Reported measurements

composition & method & work function [eV] \\
\hline
Nd (polycrystal, preferred literature value) & experiment & 3.1 \\
LaB6 (approximate, [001]-oriented thermionic emitter rod) & experiment & 2.5 \\
Sn (polycrystal, flagged as not well substantiated) & experiment & 4.4 \\
C (monolayer, graphene, undoped graphene sheet, before doping with Au complexes) & experiment & 4.3 \\
GdB6 (thermionic) & experiment & 2.8 \\
Ag ((110) face) & experiment & 4.5 \\
Lu (P63/mmc, polycrystal, hcp) & experiment & 3 \\
Ir ((111) face) & experiment & 5.8 \\
Fe2O3 ((0001) face, α, ion-bombarded surface) & experiment & 4.5 \\
Mg (average of reported values) & experiment & 3.7 \\
MoO3 (film, film on ITO, in UHV, declines with time) & experiment & 6 \\
Sn (average over several experimental determinations) & experiment & 4.4 \\
Sm2O3 (thermionic) & experiment & 2.8 \\
Ru (hexagonal close packed) & experiment & 4.7 \\
W ((111) face) & experiment & 4.4 \\
BeO (alpha, 1400 K) & experiment & 4.7 \\
UB4 (extrapolated to 0 K from linear high-temperature dependence) & experiment & 3.4 \\
Bi (approximate) & experiment & 4.3 \\
Ag & experiment & 4.3 \\
Nb ((110) face) & experiment & 4.3 \\
Pt (polycrystal, value at 0 K) & experiment & 5.3 \\
Si ((111) face, 7.5e+15 carriers per cm³, p-type, sputtered and annealed, slight residual C and O) & experiment & 4.5 \\
Bi (R-3m, A7) & experiment & 4.4 \\
Fe ((110) face) & experiment & 5.1 \\
LaB6 (average, hot cathode, sintered or on carbon) & experiment & 2.7 \\
GaAs ((100) face, n-type, Si-doped 1e18 cm-3, Ga-rich c(8x2) surface) & experiment & 4.6 \\
Gd (polycrystal) & experiment & 2.9 \\
Pt (approximate, surface state affects value) & experiment & 5.4 \\
Ag (value at 0 K) & experiment & 4.5 \\
Hf & experiment & 3.6 \\
WSi2 (film, effective value at gate oxide interface, CVD polycide gate with poly-Si 100 nm or less) & experiment & 4.9 \\
Si (p-type) & experiment & 4.8 \\